As measured, Nb2InC is found to have a superconducting temperature of 7.5 K.
CoSi2 (zero magnetic field) was studied experimentally, and its superconducting temperature equals 1.4 K.
As measured, Ru2Sc (C14) is found to have a superconducting temperature of 1.67 K.
LaAl2 (Fd-3m, C15) was studied experimentally, and its superconducting temperature equals 3.2 K.
(Cu0.5C0.5)Ba2Ca2Cu3O9 ((Cu,C)-1223, synthesised under high pressure) was studied experimentally, and its superconducting temperature equals 67 K.
As measured, Re0.945Os0.055 (solid solution, composition approximate, maximum of Tc curve) is found to have a superconducting temperature of 1.93 K.
As measured, Hf0.5Ta0.5 is found to have a superconducting temperature of 6.7 K.
Ta33.5Nb33.5Sc7.37Mo3.63Zr11Ti11 (Im-3m, bcc, arc-melted, nominal composition) was studied experimentally, and its superconducting temperature equals 7.5 K.
As measured, BaPb0.75Bi0.25O3 (perturbed perovskite, maximum over composition) is found to have a superconducting temperature of 13 K.
TlSr2.3Er0.7Cu2O7 (P4/mmm, 1212, zero resistance) was studied experimentally, and its superconducting temperature equals 62 K.
Bi2Sr2CaCu2O8 (film, epitaxial on (100) MgO, pulsed-laser deposited) was studied experimentally, and its superconducting temperature equals 71 K.
As measured, RhV3 (A15) is found to have a superconducting temperature of 0.38 K.
As measured, Ti66Nb28Cr6 (polycrystal, annealed 1000 C, cold rolled 50%) is found to have a superconducting temperature of 7.5 K.
As measured, Bi2Sr2Ca2Cu3O10 (film, 2223, cosputtered, annealed 885 C 1 h, oxygen-deficient) is found to have a superconducting temperature of 95 K.
Ta0.335Sc0.111Cr0.224Hf0.11Zr0.11Ti0.11 (Im-3m, bcc) was studied experimentally, and its superconducting temperature equals 4.4 K.
Bi2Sr2CaCu2O8 (Bi-2212, underdoped) was studied experimentally, and its superconducting temperature equals 65 K.
(TaNb)7(HfZrTi)2 (film, bcc, sputtered, 600 nm thick) was studied experimentally, and its superconducting temperature equals 5.31 K.
Bi2Sr2CaCu2O8 (Bi-2212, zero resistivity) was studied experimentally, and its superconducting temperature equals 85 K.
As measured, Tm1.2Mo6Se8 (Chevrel) is found to have a superconducting temperature of 6.3 K.
As measured, ZrP1.25Se0.75 (polycrystal) is found to have a superconducting temperature of 6.3 K.
SrPt2Bi2 (P4/nmm, CaBe2Ge2 type) was studied experimentally, and its superconducting temperature equals 2.6 K.
As measured, BSr2Ca4Cu5O13 (P4/mmm, maximum Tc) is found to have a superconducting temperature of 85 K.
As measured, YBa2Cu3O7 (orthorhombic, oxygen content approximately 7) is found to have a superconducting temperature of 90 K.
As measured, SiC (heavily boron-doped) is found to have a superconducting temperature of 1.4 K.
As measured, V79Sn21 (Pm-3n, A-15, approximate composition) is found to have a superconducting temperature of 4.3 K.
TlBa2Ca3Cu4O11 (P4/mmm, 1234, simple tetragonal) was studied experimentally, and its superconducting temperature equals 122.1 K.
As measured, UPt3 (flux-grown) is found to have a superconducting temperature of 0.48 K.
Nb77.3Sn18.1Al2.3Ge2.3 (Pm-3n, Cr3Si type) was studied experimentally, and its superconducting temperature equals 13 K.
YNi2B2C (I4/mmm, film, sputtered on MgO, post-annealed at 1050 C, c-axis oriented) was studied experimentally, and its superconducting temperature equals 15 K.
As measured, KOs2O6 (β-pyrochlore) is found to have a superconducting temperature of 9.6 K.
HgBa2Ca4Cu5O12 (Hg-1245) was studied experimentally, and its superconducting temperature equals 101 K.
AgIn2 (I4/mcm, C16, approximate value) was studied experimentally, and its superconducting temperature equals 2.4 K.